Q: What size of the valence band offset has been measured for SiO2 (amorphous, film, (100) face, ultraclean oxide on Si(100), annealed in N2 at 800 C, with Si)?
A: 5.1 eV.

Task: give the experimental result for CdTe (Sn is alpha-Sn, with Sn).
Answer: size of the valence band offset 1.1 eV

Q: What size of the valence band offset has been measured for Cu2O (with ZnO, Cu2O's edge is higher)?
A: 1.7 eV.

Task: give the experimental result for GaSb (Ge overlayer on f substrate, with Ge, Ge's edge is higher).
Answer: size of the valence band offset 0.2 eV

Q: What size of the valence band offset has been measured for GaAs ((001) face, As-terminated interface, with Ge)?
A: 0.6 eV.

Task: give the experimental result for CdTe (Sn is the alpha phase, with Sn, Sn's edge is higher).
Answer: size of the valence band offset 1 eV

Q: What size of the valence band offset has been measured for ZnO ((0001) face, before Ar+ sputtering, with GaN, GaN's edge is higher)?
A: 1 eV.

Task: give the experimental result for (HfO2)0.215(Al2O3)0.785 (film on (-201) Ga2O3, with Ga2O3).
Answer: size of the valence band offset 0.33 eV

Task: give the experimental result for InN ((0001) face, wurtzite, In/Al-polar, includes polarization effects, with AlN, InN's edge is higher).
Answer: size of the valence band offset 0.8 eV

Q: What size of the valence band offset has been measured for ZnTe (with CdTe)?
A: 0 eV.

Q: What size of the valence band offset has been measured for CuBr (with GaAs)?
A: 0.85 eV.

Q: What size of the valence band offset has been measured for Ge ((110) face, Ge grown on ZnSe, with ZnSe, Ge's edge is higher)?
A: 1.52 eV.

Task: give the experimental result for GaSb (with Si).
Answer: size of the valence band offset 0.05 eV

Task: give the experimental result for Ge ((100) face, epitaxial Ge grown at 340 C on GaAs(100), with GaAs).
Answer: size of the valence band offset 0.46 eV

Q: What size of the valence band offset has been measured for La2O3 (MBE La2O3, with GaN, GaN's edge is higher)?
A: 0.63 eV.

Task: give the experimental result for Ge ((100) face, pseudomorphic, strained Ge on Si substrate; derived using calculated deformation potentials, with Si, Ge's edge is higher).
Answer: size of the valence band offset 0.74 eV